| composition | Debye temperature [K], measured |
|---|---|
| Pb | 95 |
| (ZrO2)0.835(Y2O3)0.165 (Fm-3m, fluorite, Hill average from single-crystal constants, elastic, 298 K) | 563.5 |
| FeBO3 (Hill average from single-crystal elastic constants, elastic, 298 K) | 830.2 |
| PrB6 (diffraction) | 780 |
| Na (Im-3m, bcc, low-temperature limit, calorimetric, 0 K) | 152 |
| Cr (at T about half the Debye temperature, calorimetric) | 430 |
| Pt (high-temperature value from specific heat, calorimetric) | 225 |
| NaCl | 322 |
| Eu | 127 |
| I (measured at about half the Debye temperature) | 106 |
| Nd0.1Co4Sb12 (filled skutterudite, nominal filling, 3.2% void occupancy found, calorimetric) | 294 |
| Mo (fit at T near theta/2, calorimetric) | 375 |
| RbBr (Fm-3m, NaCl structure, from room-temperature elastic constants, elastic, 298 K) | 136 |
| IrSb3 | 303 |
| Ti (P63/mmc, α (hcp), diffraction, 298 K) | 391 |
| C (Fd-3m, diamond, approximate value) | 1950 |